Measured properties

By experiment, one obtains for SiC (P63mc, 4H) a breakdown field of 3.4 MV/cm.
By experiment, one obtains for BaTiO3 (film, laser-ablated film, 680 nm thick) a breakdown field of 1 MV/cm.
By experiment, one obtains for NaCl (doped with 0.001 mole fraction MnCl2, mean, 70 us impulses, 473 K) a breakdown field of 1.5 MV/cm.
Measurements on InP (F-43m, zincblende, approximate, 300 K) yield a breakdown field of 0.5 MV/cm.
Measurements on SiO1.72N0.285 (amorphous, film) yield a breakdown field of 10 MV/cm.
Measurements on MgO (film, forward bias, 100 nm film grown with ECR oxygen plasma on n-GaN, defined at 5 mA/cm2) yield a breakdown field of 1.2 MV/cm.
Measurements on Al2O3 (298 K) yield a breakdown field of 0.13 MV/cm.
By experiment, one obtains for Bi1.5Zn0.9Nb1.5O6.9 (film, 150 nm thick film) a breakdown field of 5.1 MV/cm.
By experiment, one obtains for GaN (P63mc, 2H wurtzite, along a) a breakdown field of 3.8 MV/cm.
By experiment, one obtains for Si3N4 (amorphous, film, PECVD) a breakdown field of 10 MV/cm.
Measurements on GaAs (approximate, abrupt junction, impurity concentration 4e15 cm-3) yield a breakdown field of 0.4 MV/cm.
Measurements on SiO2 (amorphous) yield a breakdown field of 7 MV/cm.